- InAs0.35P0.65 (film, strained multiple quantum well, approximate, with InP): size of the conduction band offset (measured) 260 meV
- In0.53Ga0.47As (with In0.52Al0.48As): size of the conduction band offset (measured) 500 meV
- Si (film, strained Si1-yCy layer on Si, uncertainty 30 meV, with Si0.988C0.012, Si's edge is higher): size of the conduction band offset (measured) 80 meV
- InP (low temperature, 100 A single quantum well, with In0.62Ga0.38As0.835P0.165, InP's edge is higher): size of the conduction band offset (measured) 183 meV
- In0.53Ga0.47As (lattice matched, InP grown on InGaAs, with InP, InP's edge is higher): size of the conduction band offset (measured) 272 meV
- InAs0.45P0.55 (film, strained quantum well, with InP): size of the conduction band offset (measured) 163 meV
- In0.53Ga0.47As (with In0.52Al0.48As): size of the conduction band offset (measured) 520 meV
- Si0.5Ge0.5 (film, superlattice layers thicker than critical thickness, approximate, with Si, 298 K): size of the conduction band offset (measured) 60 meV